When Gd (fitted to heat capacity near half the Dulong-Petit value, calorimetric) is measured, the Debye temperature is 152 K.